Reported measurements

CeO2 (ceramic, 99+% pure) | measured | linear thermal expansion coefficient 10 10⁻⁶/K
MgO (ceramic, mean up to the stated temperature) | measured | linear thermal expansion coefficient 15.1 10⁻⁶/K
LaCr0.9Mg0.1O3 (513 to 1273 K) | measured | linear thermal expansion coefficient 9.5 10⁻⁶/K
AlN (ceramic, substrate-grade ceramic) | measured | linear thermal expansion coefficient 4.4 10⁻⁶/K
HgS (trigonal, along c, 293 to 473 K) | measured | linear thermal expansion coefficient 18.8 10⁻⁶/K
La2Mg3(NO3)12(H2O)24 (trigonal, in the basal plane, 120 K) | measured | linear thermal expansion coefficient 13.6 10⁻⁶/K
MgAl2O4 | measured | linear thermal expansion coefficient 7.5 10⁻⁶/K
Ru (along c, 600 K) | measured | linear thermal expansion coefficient 9.92 10⁻⁶/K